Reported measurements

Experiment gives FeF2 (relative to iron metal, for Fe, 4.2 K) an isomer shift of 1.48 mm/s.
Experiments find that BaFe11MnO19 (hexaferrite, 2a site, relative to alpha-Fe, for Fe, 80 K) has an isomer shift of 0.22 mm/s.
Experiment gives TeF6 (relative to I-125 in Cu source, for Te) an isomer shift of -1.4 mm/s.
Experiments find that KAuBr4 (relative to 197Pt/Pt source, liquid helium temperature, for Au) has an isomer shift of 0.34 mm/s.
Experiment gives Re (relative to Ta metal; dilute 181W/181Ta impurity in Re host, used as source, for Ta, 298 K) an isomer shift of -14 mm/s.
Experiment gives Fe0.93O (wüstite, relative to Fe metal, first of two doublets, for Fe, 297 K) an isomer shift of 0.91 mm/s.
Experiments find that Fe3O4 (powder, magnetite, against alpha-Fe at room temperature, octahedral B site, natural magnetite in granite, for Fe, 298 K) has an isomer shift of 0.64 mm/s.
Experiments find that Fe0.746Mn0.254 (polycrystal, γ, relative to α-Fe at 298 K, for Fe, 298 K) has an isomer shift of -0.09 mm/s.
Experiments find that Ba0.2La0.8CoO3 (relative to Fe; high-spin Fe3+ line, 57Co-doped sample as source, for Fe, 300 K) has an isomer shift of 0.53 mm/s.
Experiment gives FeGe2 (relative to alpha-Fe; precipitate phase in Fe-doped Ge, for Fe, 298 K) an isomer shift of 0.31 mm/s.
Experiments find that FeSe2 (Pnnm, marcasite, against metallic iron, for Fe) has an isomer shift of 0.395 mm/s.
Experiment gives Na2Fe(CN)5NO(H2O)2 (relative to alpha-Fe, for Fe, 298 K) an isomer shift of -0.258 mm/s.
Experiments find that Sn2BrCl3 (against alpha-Sn, for Sn, 80 K) has an isomer shift of 1.94 mm/s.
Experiments find that Au (against 197Au in Pt source, for Au) has an isomer shift of -1.22 mm/s.
Experiments find that Fe2O3 (R-3c, hematite, relative to 57Co:Rh; hematite component in archaeological furnace lump, for Fe, 298 K) has an isomer shift of 0.259 mm/s.
Experiment gives Ca (dilute Au impurity in host (197Pt-doped), relative to Au metal, for Au, 4.2 K) an isomer shift of 8.7 mm/s.
Experiments find that Ti0.24Fe2.76O4 (Fd-3m, spinel, relative to iron metal; B site Fe2.5+, for Fe, 298 K) has an isomer shift of 0.62 mm/s.
Experiment gives Fe2(SO4)3(H2O)7 (kornelite, relative to metallic Fe, octahedral Fe3+ site, for Fe, 298 K) an isomer shift of 0.47 mm/s.
Experiment gives Fe5C2 (χ, against α-Fe; site with intermediate field, for Fe, 298 K) an isomer shift of 0.3 mm/s.
Experiment gives Fe0.724Mn0.276 (polycrystal, ε, relative to α-Fe at 298 K, for Fe, 298 K) an isomer shift of -0.13 mm/s.
Experiments find that InSb (centre shift relative to SnO2 or CaSnO3 source, for Sb) has an isomer shift of -8.5 mm/s.
Experiment gives Tm (relative to YbAl2; 170Yb in Tm host, for Yb) an isomer shift of 0.12 mm/s.
Experiments find that Fe3O4 (Fd-3m, magnetite, relative to iron metal; larger-field sextet of two, for Fe, 297 K) has an isomer shift of 0.26 mm/s.
Experiment gives YSr2Cu2.78Fe0.01(PO4)0.21O7 (Pmmm, polycrystal, vs metallic Fe at RT; species H, Fe with P near neighbour, for Fe, 298 K) an isomer shift of -0.249 mm/s.